composition, source, melting point [°C]
KAlSiO4 (kaliophilite), measured, 1800